When MgCaSiO4 (Pnma, olivine type, T-O(3) bond of tetrahedron, for Si-O) is measured, the bond length is 1.637 Å.
When La2CuO4 (Cmce, ceramic, in-plane bond, oxygen-annealed La2CuO4+delta, average one-phase refinement, for Cu-O, 298 K) is measured, the bond length is 1.9039 Å.
When Ru7B3 (P63mc, mean of 6 Ru neighbours, for Ru-B) is measured, the bond length is 2.16 Å.
Researchers measured RhTe2 (CdX2 type, for Rh-Te) and found that its bond length is 2.636 Å.
Researchers measured Mg2Si2O6 (Pbca, orthopyroxene, mean of six M2-O bonds, for Mg-O) and found that its bond length is 2.151 Å.
When CuSO4(H2O)5 (P-1, S1-O2 bond in sulfate ion, for S-O) is measured, the bond length is 1.488 Å.
Researchers measured Cd4S(Be3Si3O12) (helvite, for Cd-S) and found that its bond length is 2.471 Å.
Researchers measured Sr2NiTeO6 (distorted perovskite, for Sr-O) and found that its bond length is 2.769 Å.
When Pu5Ir3 (I4/mcm, W5Si3 type, for Pu-Ir) is measured, the bond length is 2.82 Å.
Researchers measured LiAg2(NO2)3 (C2/c, shortest, for Li-O) and found that its bond length is 2.118 Å.
Researchers measured Na2S2 (β, Li2O2 type, hP8, Na(2) in trigonal prism of S, for Na-S) and found that its bond length is 2.81 Å.
Researchers measured Hg2Mn2SF6 (Fd-3m, powder, pyrochlore, for Mn-F) and found that its bond length is 2.077 Å.
Researchers measured CoSe (P63/mmc, NiAs type, for Co-Se) and found that its bond length is 2.46 Å.
When Mg3(PO4)2(H2O)8 (average P-O bond length, for P-O) is measured, the bond length is 1.538 Å.
When CrO3 (terminal (unshared) oxygen, chain structure, for Cr-O) is measured, the bond length is 1.597 Å.
When BN (hexagonal, graphite-like, for B-N, in the basal plane) is measured, the bond length is 1.45 Å.
When Ta3SeI7 (P63mc, within Ta3 cluster, for Ta-Ta) is measured, the bond length is 2.957 Å.
When BaThO3 (Pm-3m, perovskite, for Ba-O) is measured, the bond length is 3.16 Å.
Researchers measured Ru (out-of-plane neighbours, for Ru-Ru) and found that its bond length is 2.64 Å.
When Se (P3121, grey, trigonal, A8, for Se-Se) is measured, the bond length is 2.372 Å.
When Hf (for Hf-Hf, 298 K) is measured, the bond length is 3.13 Å.
When RbGe2In0.5As3.5 (Ge(1)/In(1)-As(1), metal site half Ge half In, for Ge-As) is measured, the bond length is 2.483 Å.
When Cs11O3Rb (Pmn21, mean, Cs coordinated by three O, for Cs-O) is measured, the bond length is 2.99 Å.
Researchers measured LiBr (Fm-3m, NaCl structure, for Li-Br) and found that its bond length is 2.74 Å.
Researchers measured MgF2 (for Mg-F) and found that its bond length is 1.992 Å.
When CdSe (P63mc, wurtzite, three equivalent non-axial bonds, for Cd-Se) is measured, the bond length is 2.628 Å.
When NaI (for Na-I) is measured, the bond length is 3.2 Å.
Researchers measured YFe11Ti (I4/mmm, ThMn12 type, shortest Fe-Fe distance, 8f-8f, for Fe-Fe) and found that its bond length is 2.4 Å.
Researchers measured C (bilayer graphene, for C-C) and found that its bond length is 1.42 Å.
When ZrO2 (Fm-3m, cubic fluorite, high-temperature form, eight equidistant O, for Zr-O) is measured, the bond length is 2.2 Å.
When CrSb2 (loellingite, for Sb-Sb, 298 K) is measured, the bond length is 2.833 Å.
Researchers measured InGaZnO4 (powder, for Ga-O) and found that its bond length is 1.88 Å.